Another example is Tb2O3, with a band gap of approximately 3.8 eV. It takes about 2.44 eV to lift an electron across the band gap of SrCrO4.